Experimental results

Experiments find that Si has a zone-centre LO phonon of 16 THz. Experiments find that AgF (Fm-3m, NaCl structure) has a zone-centre LO phonon of 9.6 THz. Experiment gives AlSb a zone-centre LO phonon of 10 THz.